Experimental results

| composition | linear thermal expansion coefficient [10⁻⁶/K], experimental |
|---|---|
| Si (n-type, 300 K) | 2.6 |
| Be (293 to 373 K) | 13 |
| TiC (273 to 1023 K) | 7.08 |
| Zn (298 K) | 35 |
| Sn | 21.1 |
| BaTiO3 (tetragonal, 300 K) | 11.4 |
| Al6Si2O13 (mullite, 298 to 1673 K) | 5.4 |
| BeO (ceramic, circuit-board substrate) | 8 |
| Al (wrought) | 23.1 |
| TiO2 (P42/mnm, rutile, along c, 298 K) | 9.94 |
| LiNbO3 (polycrystal, 293 K) | 11.1 |
| NaI (Fm-3m, rock-salt, 10.749 K) | 0.901 |